compound	shear modulus (experimental) [GPa]
Cu (polycrystal, well annealed, 298 K)	48.3
Sm0.75Y0.25S (Fm-3m, NaCl type, along [111])	55.84
W (single-crystal modulus for specimen axis along the given direction, along [100])	152
Al (polycrystal, Hill average of single-crystal elastic constants, 298 K)	26.2
Sb	20.4
Th0.977Ca0.023O1.977 (ceramic, ThO2 + 0.5 wt% CaO, sintered, 1173 K)	80.6
Pd64Ni16P20 (amorphous, 298 K)	32.7
SiC (ceramic)	166.8
Pd	43.64
Au (polycrystal)	27.44
Al2O3 (ceramic, commercial grade AD-999, 298 K)	158
Al2O3 (ceramic, grain size 10-12 microns)	144.3
NiFe2O4 (trevorite, spinel)	71.3
CaMgSi2O6 (diopside)	63.7
Fe	76.5
Ho (polycrystal, 300 K)	30.1
Al (apparently single-crystal C44, not polycrystal average)	28.5
Be (polycrystal, high-purity block)	145
Fe (Im-3m, polycrystal, α)	82.7
TiO2 (298 K)	113.54
Sm0.58Y0.42S (Fm-3m, NaCl type, along [111])	58.18
Ni (polycrystal)	79.4
Pt (fcc)	61
Fe (approximate typical value)	77
Ni (film, electroplated microspecimen)	68
KPb2Cl5 (P21/c, G66, approximate)	14.3
Fe2O3 (R-3c, hematite)	95.2
Mo (Im-3m, polycrystal, bcc)	125
Mg (298 K)	16.3
KAlSi3O8 (microcline, isotropic average, 298 K)	28.1
Pd	46
Cd (along 30 deg from c)	18.044